Experimental results

Mn4N (film, epitaxial thin film) was studied experimentally, and its saturation magnetisation equals 0.089 T.